Experimental results

Experiment gives Ni50Fe50 a saturation magnetostriction of 28 10⁻⁶. Experiment gives Ni99.3Co0.5 (polycrystal, 290 K) a saturation magnetostriction of -32 10⁻⁶. Experiments find that Er3Fe5O12 (Ia-3d, garnet, along [100], 196 K) has a saturation magnetostriction of 4.1 10⁻⁶. Experiment gives Co0.8Fe2.2O4 (spinel, along [111], 293 K) a saturation magnetostriction of 120 10⁻⁶. Experiment gives Ni (longitudinal, at magnetic saturation, approximate, 298 K) a saturation magnetostriction of -35 10⁻⁶. Experiment gives Y3Fe5O12 (along [111], 298 K) a saturation magnetostriction of -2.4 10⁻⁶. Experiment gives Ni (Fm-3m, fcc, along [111], 298 K) a saturation magnetostriction of -29 10⁻⁶. Experiments find that Mn0.10Fe2.90O4 (along [111], 173 K) has a saturation magnetostriction of 71 10⁻⁶.